Band gap
- Mo3P: 0 eV
- Mo6Se8: 0 eV